Laboratory data

By experiment, one obtains for Co0.7Fe0.3 (along [111]) a saturation magnetostriction of 70 10⁻⁶.

Measurements on Li0.5Fe2.5O4 (inverse spinel, disordered, along [111], 298 K) yield a saturation magnetostriction of -1 10⁻⁶.

By experiment, one obtains for Fe0.751Al0.249 (polycrystal, untextured, slowly cooled from 750 C, 298 K) a saturation magnetostriction of 41 10⁻⁶.

By experiment, one obtains for Fe79B16Si5 (amorphous) a saturation magnetostriction of 27 10⁻⁶.

Measurements on Li0.56Ti0.10Fe2.35O4 (spinel, along [100]) yield a saturation magnetostriction of -16 10⁻⁶.

Measurements on CoFe2O4 (Fd-3m, spinel, bulk, approximate literature value, along [111]) yield a saturation magnetostriction of 120 10⁻⁶.

By experiment, one obtains for Fe0.75Cr0.25 (composition approximate, along [111], 298 K) a saturation magnetostriction of -1.1 10⁻⁶.

By experiment, one obtains for Tb (P63/mmc, hcp, 78 K) a saturation magnetostriction of 1230 10⁻⁶.

Measurements on Fe80.8Al19.2 (along [111]) yield a saturation magnetostriction of 3 10⁻⁶.

Measurements on Ni0.8Fe2.2O4 (spinel, along [100], 298 K) yield a saturation magnetostriction of -36 10⁻⁶.

Measurements on Fe81Co9Zr10 (amorphous, 298 K) yield a saturation magnetostriction of 18 10⁻⁶.

Measurements on Fe0.5Co0.5 (annealed, approximate value, along [100]) yield a saturation magnetostriction of 150 10⁻⁶.

By experiment, one obtains for Y3Fe4.8Ga0.2O12 (garnet, along [100], 77 K) a saturation magnetostriction of -1 10⁻⁶.

By experiment, one obtains for Ni94.3Co0.5Cr4.05 (polycrystal, 290 K) a saturation magnetostriction of -8.5 10⁻⁶.

Measurements on Ni0.386Fe0.614 (cooled at 1.2 C/h, more nearly ordered, along [100], 298 K) yield a saturation magnetostriction of -11 10⁻⁶.

By experiment, one obtains for Fe (bcc, saturation, along [100], 298 K) a saturation magnetostriction of 24 10⁻⁶.